Values from experiment

When Cr (polycrystal, swaged arc-cast electrolytic metal, recrystallized at 1200 C, 873 K) is measured, the Young's modulus is 200 GPa.

Researchers measured Fe (along [100]) and found that its Young's modulus is 132 GPa.

Researchers measured Si3N4 (whisker, along its length) and found that its Young's modulus is 379 GPa.

Researchers measured Al2O3 (polycrystal, corundum, 298 K) and found that its Young's modulus is 403 GPa.

When SiO2 (amorphous, 293 K) is measured, the Young's modulus is 73 GPa.

Researchers measured Zr0.97Y0.06O2.03 (ceramic, tetragonal, dynamic modulus, Y-TZP with 3 mol% Y2O3, second material, 298 K) and found that its Young's modulus is 209 GPa.

Researchers measured CuInTe2 (I-42d, chalcopyrite) and found that its Young's modulus is 64 GPa.

Researchers measured CaF2 and found that its Young's modulus is 114 GPa.

When Zn (P63/mmc, hcp) is measured, the Young's modulus is 103 GPa.

When C (monolayer, graphene, defect-free suspended monolayer, in the basal plane) is measured, the Young's modulus is 1020 GPa.

When Ag (isotropic) is measured, the Young's modulus is 83 GPa.

Researchers measured Cr2AlC (polycrystal, hot-pressed, dense, possible trace Cr7C3, 298 K) and found that its Young's modulus is 288 GPa.

When Mg (hexagonal, 293 K) is measured, the Young's modulus is 46 GPa.

Researchers measured Si (Fd-3m, (100) face, diamond, (100) orientation) and found that its Young's modulus is 160 GPa.

Researchers measured Ta (1273 K) and found that its Young's modulus is 157 GPa.

Researchers measured Ta (1023 K) and found that its Young's modulus is 159 GPa.

Researchers measured Zr and found that its Young's modulus is 99 GPa.

Researchers measured Zn (annealed, 293 K) and found that its Young's modulus is 92 GPa.

When GeO2 (amorphous) is measured, the Young's modulus is 43 GPa.

When Be (polycrystal, vacuum hot-pressed, grade O-30) is measured, the Young's modulus is 303 GPa.

Researchers measured Ir (fcc) and found that its Young's modulus is 526 GPa.

Researchers measured SiC (ceramic, commercial sintered ceramic) and found that its Young's modulus is 450 GPa.

Researchers measured Co (in tension) and found that its Young's modulus is 211 GPa.

Researchers measured MgO (ceramic, typical value) and found that its Young's modulus is 270 GPa.

Researchers measured Cu (commercial purity C1100) and found that its Young's modulus is 130 GPa.

Researchers measured Mo (polycrystal, annealed, commercial purity) and found that its Young's modulus is 345 GPa.

Researchers measured CuInTe2 and found that its Young's modulus is 64 GPa.

When Ge (Fd-3m, diamond, isotropic polycrystal average) is measured, the Young's modulus is 136 GPa.

Researchers measured Mo (polycrystal, commercial wire) and found that its Young's modulus is 310 GPa.

Researchers measured Ni31Si12 (film, average in polycrystalline thin film) and found that its Young's modulus is 177 GPa.

When Si3N4 (P63, β, along c) is measured, the Young's modulus is 540 GPa.

When Th (Fm-3m, fcc) is measured, the Young's modulus is 78 GPa.